## SiC (300 K)
Measured results
Young's modulus: 448 GPa

## Zn3P2 (polycrystal)
Measured results
Young's modulus: 76 GPa